Experimental results

compound, source, linear thermal expansion coefficient [10⁻⁶/K]
PbTe (298 K), experimental, 19.8
"Sm (R-3m, α (Sm-type rhombohedral), along c, 297 K)", experimental, 19
ZrSi2 (orthorhombic), experimental, 8.64
Al (82 to 289 K), experimental, 18.35